Measured properties

As measured, GaN0.1As0.9 (strain-free, from modelling hh-lh splitting, with GaP, GaN0.1As0.9's edge is higher) is found to have a size of the valence band offset of 200 meV.
HgTe (film, CdTe barrier between Hg0.78Cd0.22Te electrodes, with CdTe, HgTe's edge is higher, 300 K) was studied experimentally, and its size of the valence band offset equals 390 meV.
As measured, HgTe (extrapolated to 0 K, from linear temperature dependence, with CdTe) is found to have a size of the valence band offset of 570 meV.
Zn0.76Cd0.24Se (film, pseudomorphic, strained ZnCdSe well; approximate, with ZnSe, Zn0.76Cd0.24Se's edge is higher) was studied experimentally, and its size of the valence band offset equals 60 meV.
As measured, In0.52Al0.48As (approximate, type II alignment, with InP) is found to have a size of the valence band offset of 160 meV.
InP (low temperature, 100 A single quantum well, with In0.62Ga0.38As0.835P0.165, In0.62Ga0.38As0.835P0.165's edge is higher) was studied experimentally, and its size of the valence band offset equals 342 meV.